Experimental results

Measurements on Mn3Ge (D0_22, composition Mn3.4Ge, site II, for Mn, 298 K) yield an ordered moment of 1.9 μB.

By experiment, one obtains for Pr0.89Fe4Sb12 (filled skutterudite, zero field, antiparallel to Pr, for Fe, 1 K) an ordered moment of 0.19 μB.

By experiment, one obtains for DyMn2Ge2 (below 34 K, collinear low-temperature phase, for Mn, along c) an ordered moment of 2 μB.

By experiment, one obtains for CrS (for Cr, along c, 80 K) an ordered moment of 3.5 μB.

Measurements on Fe2As (site I, for Fe) yield an ordered moment of 1 μB.

By experiment, one obtains for CeS (Fm-3m, cubic, for Ce, 4.2 K) an ordered moment of 0.57 μB.

By experiment, one obtains for TbOs2Si2 (for Tb) an ordered moment of 8.85 μB.

By experiment, one obtains for Pt3Fe (for Fe, along [001]) an ordered moment of 3.4 μB.

Measurements on Tb2RhSi3 (AlB2-derived hexagonal, for Tb, 4.2 K) yield an ordered moment of 7 μB.

By experiment, one obtains for LiMnPO4 (Pnma, olivine, for Mn) an ordered moment of 5.2 μB.

By experiment, one obtains for ErRh4B4 (tetragonal, for Er) an ordered moment of 5.6 μB.

By experiment, one obtains for CeAu2Ge2 (for Ce) an ordered moment of 1.88 μB.

By experiment, one obtains for LuCrO3 (orthorhombic perovskite, for Cr) an ordered moment of 2.5 μB.

By experiment, one obtains for La0.6Sr0.4FeO2.804 (powder, quenched from 1500 C, for Fe, 10 K) an ordered moment of 3.73 μB.

By experiment, one obtains for UGa3 (Pm-3m, Cu3Au type, for U, 27 K) an ordered moment of 0.95 μB.

By experiment, one obtains for FeAs (Pnma, MnP type, double helix, for Fe) an ordered moment of 0.51 μB.

By experiment, one obtains for Fe3Si (Fm-3m, DO3, Fe [B] site, 8 Fe neighbours, for Fe) an ordered moment of 2.2 μB.

By experiment, one obtains for MnCr (Im-3m, disordered bcc, average over Mn and Cr atoms) an ordered moment of 0.7 μB.

By experiment, one obtains for NdFe2Si2 (I4/mmm, for Nd) an ordered moment of 3.1 μB.

By experiment, one obtains for MnAl (τ, for Mn) an ordered moment of 1.94 μB.

Measurements on Fe4N (Pm-3m, γ', Fe(I) corner site, neutron or hyperfine field, for Fe) yield an ordered moment of 2.98 μB.

By experiment, one obtains for CsMnI3 (at 0 K, for Mn) an ordered moment of 3.7 μB.

By experiment, one obtains for Er3Cu4Si4 (Immm, powder, Gd3Cu4Ge4 type, Er 4e site, for Er, 0.34 K) an ordered moment of 8.8 μB.

By experiment, one obtains for Cr2Te3 (P-31c, powder, Cr(2) site, for Cr, along c, 4.2 K) an ordered moment of 2.49 μB.